Q: What Curie-Weiss temperature has been measured for Ce (polycrystal, initial cooling, mixed gamma-fcc and dhcp phases)?
A: -46 K.

Q: What Curie-Weiss temperature has been measured for DyH2 (polycrystal)?
A: -16 K.

Task: give the experimental result for Tb2(SO4)3(H2O)8.
Answer: Curie-Weiss temperature -16 K

Q: What Curie-Weiss temperature has been measured for CeCr2B6 (Immm, modified Curie-Weiss fit above 77 K)?
A: -30 K.

Task: give the experimental result for HoPdSn (Pnma, TiNiSi type).
Answer: Curie-Weiss temperature -7 K

Q: What Curie-Weiss temperature has been measured for NaTiSi2O6 (pyroxene, monoclinic, Curie-Weiss fit at high temperature)?
A: -255 K.

Q: What Curie-Weiss temperature has been measured for UPb3 (Pm-3m, powder, AuCu3 type, approximate, fit above 400 K)?
A: -170 K.

Task: give the experimental result for MnCr2S4 (Fd-3m, spinel).
Answer: Curie-Weiss temperature -27 K

Task: give the experimental result for KFeF4 (approximate value).
Answer: Curie-Weiss temperature -250 K

Q: What Curie-Weiss temperature has been measured for NiCl2(H2O)6?
A: -7 K.

Task: give the experimental result for TmAu (Pm-3m, CsCl).
Answer: Curie-Weiss temperature -5 K

Task: give the experimental result for Li5OsO6 (C2/m).
Answer: Curie-Weiss temperature -34 K

Q: What Curie-Weiss temperature has been measured for GdAs (cubic)?
A: -12 K.

Q: What Curie-Weiss temperature has been measured for EuCo2Ge2?
A: -19 K.

Q: What Curie-Weiss temperature has been measured for Ba2CaOsO6 (Fm-3m, double perovskite)?
A: -156 K.

Task: give the experimental result for GdNi.
Answer: Curie-Weiss temperature 77 K

Task: give the experimental result for MnSe (approximate).
Answer: Curie-Weiss temperature -435 K

Task: give the experimental result for SrYb2S4 (I-43d, Th3P4 type).
Answer: Curie-Weiss temperature -47 K

Task: give the experimental result for SmNiSi2 (Cmcm, CeNiSi2 type).
Answer: Curie-Weiss temperature -4 K

Q: What Curie-Weiss temperature has been measured for USb2?
A: 18 K.

Task: give the experimental result for Bi3Mn4O12(NO3) (P3, Curie-Weiss fit 300-400 K with constant term).
Answer: Curie-Weiss temperature -252 K

Task: give the experimental result for Tb.
Answer: Curie-Weiss temperature 230 K

Task: give the experimental result for Eu3Fe5O12 (amorphous).
Answer: Curie-Weiss temperature -220 K

Task: give the experimental result for La2NiO4 (approximate, high-temperature Curie-Weiss fit).
Answer: Curie-Weiss temperature -500 K

Task: give the experimental result for GdAu2Si2.
Answer: Curie-Weiss temperature -35 K

Q: What Curie-Weiss temperature has been measured for Fe0.96O (970 to 1500 K)?
A: -60 K.

Task: give the experimental result for NH4MnF4 (powder).
Answer: Curie-Weiss temperature -12 K

Q: What Curie-Weiss temperature has been measured for ErRh2Si2?
A: -2 K.

Q: What Curie-Weiss temperature has been measured for NdRh4B4 (P42/nmc, CeCo4B4 type, fit 20-300 K, sample with about 15% of Nd in NdRh6B4 impurity)?
A: -6.2 K.

Task: give the experimental result for CoSO4(H2O)7.
Answer: Curie-Weiss temperature -9 K

Task: give the experimental result for TmH3.
Answer: Curie-Weiss temperature -34 K

Q: What Curie-Weiss temperature has been measured for FeO (fcc Fe sublattice)?
A: -570 K.